- CoSb3 (Im-3, skutterudite, shorter edge of rectangular anion ring, for Sb-Sb, 298 K): bond length (measured) 2.89 Å
- PtSn2 (Fm-3m, fluorite, for Pt-Sn): bond length (measured) 2.78 Å
- BaTiO3 (orthorhombic, shortest Ti-O distance, for Ti-O): bond length (measured) 1.9 Å
- BeBr2 (for Be-Br): bond length (measured) 2.16 Å
- CeCoC2 (monoclinic, for C-C): bond length (measured) 1.36 Å
- Na4Mo12GeO40(H2O)8 (P-1, for Ge-O): bond length (measured) 1.73 Å
- KCr3O8 (Cr(III), octahedral, for Cr-O): bond length (measured) 1.97 Å
- CaMnSi2O6 (mean over SiO4 tetrahedra, for Si-O): bond length (measured) 1.644 Å
- GdFeO3 (Pnma, powder, orthorhombic perovskite, Pbnm setting, shortest Fe-O, to O(1), for Fe-O): bond length (measured) 2.003 Å
- NdOBr (P4/nmm, PbFCl type, for Nd-O): bond length (measured) 2.351 Å
- In2O3 (R-3c, corundum, longer of two distances in InO6 octahedron, for In-O): bond length (measured) 2.27 Å
- Ca3CoRhO6 (R-3c, powder, for Rh-O, 298 K): bond length (measured) 2 Å
- Mg2GeS4 (mean M-X distance, for Mg-S): bond length (measured) 2.588 Å
- La2Mo2O9 (P213, β, Mo-O(3) bond, partially occupied site, for Mo-O): bond length (measured) 1.734 Å
- K2Mo8O16 (Mo(1)-O(4), distorted clusters, for Mo-O): bond length (measured) 2.09 Å
- Mo (Im-3m, bcc, for Mo-Mo): bond length (measured) 2.726 Å
- YNbO4 (powder, M (monoclinic fergusonite), shortest of three distances, doped with 5 mol% Eu3+ and Tb3+, for Nb-O): bond length (measured) 1.83 Å
- MnSe2 (Pa-3, pyrite, for Se-Se, 298 K): bond length (measured) 2.38 Å
- Co(NH3)6SnCl5 (for Co-N): bond length (measured) 1.969 Å
- V4O7 (mean in octahedron 1 (V1-V2), for V-O): bond length (measured) 1.977 Å
- Nb3Cl5O2 (Pnnm, Nb1-Cl5, for Nb-Cl, 295 K): bond length (measured) 2.455 Å
- CdTe (F-43m, zincblende, from lattice constant, for Cd-Te, 298 K): bond length (measured) 2.807 Å
- CsH3(SeO3)2 (phase I, Se(1)-O(2), for Se-O, 298 K): bond length (measured) 1.702 Å
- KI (for K-I): bond length (measured) 3.52 Å